Values from experiment

[experimental] CuF2 (298 K): formation enthalpy = -543 kJ/mol
[experimental] AgF2 (α): formation enthalpy = -365 kJ/mol
[experimental] CuSeO4(H2O)5 (298 K): formation enthalpy = -1973.3 kJ/mol
[experimental] ReO2 (298 K): formation enthalpy = -432.9 kJ/mol
[experimental] CrF3 (298 K): formation enthalpy = -1112 kJ/mol
[experimental] Mg2TiO4 (298 K): formation enthalpy = -2163.3 kJ/mol
[experimental] TiO2 (I41/amd, anatase, 298 K): formation enthalpy = -935 kJ/mol
[experimental] NbCl3.13: formation enthalpy = -601 kJ/mol
[experimental] NaOH (α, 298 K): formation enthalpy = -426.6 kJ/mol
[experimental] CoO (298 K): formation enthalpy = -240 kJ/mol
[experimental] PtBr4 (298 K): formation enthalpy = -156.5 kJ/mol
[experimental] TiO (s-A, 298 K): formation enthalpy = -519.61 kJ/mol